Values from experiment

[measured] Ho (hcp, 293 K): heat capacity = 27 J/(mol K)
[measured] Ti (at STP): heat capacity = 25 J/(mol K)
[measured] C (diamond, given as Cv, constant volume, 293 K): heat capacity = 6 J/(mol K)
[measured] MgCl2(H2O)4 (295.5 K): heat capacity = 240 J/(mol K)
[measured] Ta (293 K): heat capacity = 25 J/(mol K)
[measured] Mn2O3 (298.15 K): heat capacity = 99 J/(mol K)
[measured] As (grey, 298 K): heat capacity = 25 J/(mol K)
[measured] Cr (Im-3m, bcc): heat capacity = 24 J/(mol K)
[measured] CuO (298 K): heat capacity = 44 J/(mol K)
[measured] KNO2 (298 K): heat capacity = 107 J/(mol K)
[measured] Pb (298.15 K): heat capacity = 26 J/(mol K)
[measured] H3PO4 (monoclinic, 298 K): heat capacity = 107 J/(mol K)